Values from experiment

Task: give the experimental result for Pt0.442Rh0.558.
Answer: melting point 1940 °C

Task: give the experimental result for ZnSnP2 (F-43m, sphalerite).
Answer: melting point 927 °C

Q: What melting point has been measured for Sc (hcp)?
A: 1540 °C.

Q: What melting point has been measured for Sm3Ga5O12 (Ia-3d, garnet)?
A: 1620 °C.

Task: give the experimental result for Na2SO4(H2O)10.
Answer: melting point 32 °C

Q: What melting point has been measured for HgF2 (Fm-3m, fluorite, may decompose by reaction with container)?
A: 645 °C.

Q: What melting point has been measured for NbO (approximate)?
A: 1930 °C.

Q: What melting point has been measured for Cu2CdSnS4 (congruent)?
A: 930 °C.

Q: What melting point has been measured for Cu0.55Zn0.45 (Im-3m, β, A2 bcc, midpoint of solidification range)?
A: 888 °C.

Task: give the experimental result for GaI3.
Answer: melting point 210 °C

Q: What melting point has been measured for EuF3?
A: 1280 °C.

Task: give the experimental result for Ba4Ge3Se9Br2 (hexagonal).
Answer: melting point 731 °C

Q: What melting point has been measured for Yb?
A: 829 °C.

Task: give the experimental result for Au.
Answer: melting point 1060 °C

Q: What melting point has been measured for ReP?
A: 1200 °C.

Task: give the experimental result for P2O5 (orthorhombic).
Answer: melting point 580 °C

Task: give the experimental result for AuPb2 (incongruent (peritectic)).
Answer: melting point 254 °C

Task: give the experimental result for Sc5Si3 (congruent).
Answer: melting point 2060 °C

Q: What melting point has been measured for NiSi2 (after transformation at 981 C)?
A: 993 °C.

Task: give the experimental result for Tb2O3.
Answer: melting point 2390 °C

Task: give the experimental result for CsAlCl4 (congruent).
Answer: melting point 377 °C

Task: give the experimental result for UCl3F (incongruent).
Answer: melting point 444 °C

Task: give the experimental result for K2NiCl4 (incongruent).
Answer: melting point 502 °C

Task: give the experimental result for Sc.
Answer: melting point 1550 °C

Task: give the experimental result for CsAl(SO4)2(H2O)12.
Answer: melting point 117 °C

Task: give the experimental result for Na9Al2(P3O10)3 (congruent).
Answer: melting point 832 °C

Q: What melting point has been measured for LiBH4?
A: 275 °C.

Task: give the experimental result for Pd0.403Ag0.597 (solidus).
Answer: melting point 1220 °C

Task: give the experimental result for Gd2S3 (orthorhombic).
Answer: melting point 1880 °C

Q: What melting point has been measured for CoI2?
A: 495 °C.

Task: give the experimental result for KCN.
Answer: melting point 622 °C

Q: What melting point has been measured for Co2P (orthorhombic)?
A: 1390 °C.